Experimental results

[measured] Ba2NaNb5O15 (effective r_c, from half-wave voltage, 298 K): Pockels coefficient = 33 pm/V
[measured] InP (r41): Pockels coefficient = 1.45 pm/V
[measured] LiNbO3 (at 632.8 nm, r22, unclamped, at 1 kHz, Li/(Li+Nb) = 48.51%): Pockels coefficient = 6.07 pm/V
[measured] CdS (at 10600 nm, r51): Pockels coefficient = 1.7 pm/V
[measured] Ba2NaNb5O15 (at 633 nm, r42, at zero frequency): Pockels coefficient = 92 pm/V
[measured] Ba0.7Sr0.3TiO3 (film, effective coefficient r_c): Pockels coefficient = 125 pm/V
[measured] LiTaO3 (r42, unclamped, 298 K): Pockels coefficient = 20 pm/V
[measured] Ca3(VO4)2 (R3c, II, trigonal, r32): Pockels coefficient = -1 pm/V